Laboratory data

Ba0.85Ca0.15Zr0.1Ti0.9O3 (ceramic) was studied experimentally, and its piezoelectric coefficient d33 equals 276 pC/N.
BaTiO3 (ceramic, poled, grain size 10 um, domain size about 150 nm) was studied experimentally, and its piezoelectric coefficient d33 equals 300 pC/N.
PbMg0.24Nb0.48Ti0.28O3 (PMN-28%PT, orthorhombic-type constants) was studied experimentally, and its piezoelectric coefficient d33 equals 850 pC/N.
Pb(Zn0.33333Nb0.66667)0.92Ti0.08O3 (along [001], 298 K) was studied experimentally, and its piezoelectric coefficient d33 equals 2500 pC/N.
Na0.48K0.48Ba0.02Bi0.01Ag0.01Nb0.8928Sb0.0672Zr0.04O3 (ceramic, textured thick film) was studied experimentally, and its piezoelectric coefficient d33 equals 805 pC/N.
((K0.5Na0.5)(Nb0.965Sb0.035)O3)0.96(CaZrO3)0.01((Bi0.5K0.5)HfO3)0.03 (ceramic, 001-textured, F001 98%) was studied experimentally, and its piezoelectric coefficient d33 equals 700 pC/N.
As measured, Bi0.4Pb0.6Sc0.2Fe0.2Ti0.6O3 (film, perovskite, effective value, sol-gel film on platinized Si substrate) is found to have a piezoelectric coefficient d33 of 42 pC/N.
As measured, BaTiO3 is found to have a piezoelectric coefficient d33 of 133 pC/N.
BaTiO3 (tetragonal perovskite, single crystal with many domains, 298 K) was studied experimentally, and its piezoelectric coefficient d33 equals 85.7 pC/N.
As measured, Pb(Mg0.3333Nb0.6667)0.71Ti0.29O3 ([001] single crystal, along [001]) is found to have a piezoelectric coefficient d33 of 1540 pC/N.
As measured, BaTiO3 (ceramic, from oxalate co-precipitation route, 298 K) is found to have a piezoelectric coefficient d33 of 260 pC/N.
Pb(Mg0.3333Nb0.6667)0.7Ti0.3O3 (poled along plate thickness, (100) plate, along [100]) was studied experimentally, and its piezoelectric coefficient d33 equals 1697 pC/N.
As measured, AlN (film, effective thin-film coefficient d33,f) is found to have a piezoelectric coefficient d33 of 3.9 pC/N.
BaTiO3 (ceramic, poled, 298 K) was studied experimentally, and its piezoelectric coefficient d33 equals 149 pC/N.
As measured, (Na0.52K0.45)Li0.04Ta0.2Nb0.8O3 (ceramic, poled ceramic, 298 K) is found to have a piezoelectric coefficient d33 of 196 pC/N.
PbNb2O6 (ceramic, poled, parallel to polarization) was studied experimentally, and its piezoelectric coefficient d33 equals 80 pC/N.